Measured properties

formula	melting point (experimental) [°C]
Na2HPO4(H2O)12 (incongruent)	35
NbGa3 (I4/mmm, TiAl3 type, incongruent)	1235
RbCr(SO4)2(H2O)12 (hydrate)	107
Zn (commercial purity, approximate)	419
AlNH4(SO4)2(H2O)12 (ammonium alum)	94.5
Co2TiO4	1575
Co	1490
K2Si2O5	1015
Li2CO3 (monoclinic)	723
Pu2C3 (incongruent (peritectic), approximate)	2050
K2S6 (melts with decomposition)	196
Ni(VO3)2	790
Sn2P2S6	771
Mg2SiO4 (orthorhombic)	1910
H2Se3O10	25
Cr5Si3 (congruent)	1680